Laboratory data

## NiFe2O4 (polycrystal, spinel, 298 K)
Experimental results
unit cell: a = 8.338 Å

## Ca5(VO4)3OH (apatite)
Experimental results
unit cell: a = 9.818 Å, c = 6.981 Å

## MnB (orthorhombic)
Experimental results
unit cell: a = 4.147 Å, b = 5.561 Å, c = 2.977 Å

## Co (α, hcp)
Experimental results
unit cell: a = 2.5 Å

## Ba3ZnNb2O9 (P-3m1, 1:2 ordered hexagonal perovskite)
Experimental results
unit cell: a = 5.782 Å, c = 7.097 Å

## WSi2 (I4/mmm, C11b)
Experimental results
unit cell: a = 3.2 Å, c = 7.81 Å

## V5Al8 (body-centred cubic)
Experimental results
unit cell: a = 9.27 Å

## XeF4 (monoclinic)
Experimental results
unit cell: b = 5.92 Å

## InAs (298 K)
Experimental results
unit cell: a = 6.058 Å

## Li0.5FeV1.5O4 (spinel, slowly cooled)
Experimental results
unit cell: a = 8.326 Å

## Fe (Im-3m, δ (bcc), high-temperature phase, stable above 1400 C)
Experimental results
unit cell: a = 2.94 Å

## LuVO3 (orthorhombic)
Experimental results
unit cell: a = 5.214 Å, b = 5.561 Å, c = 7.53 Å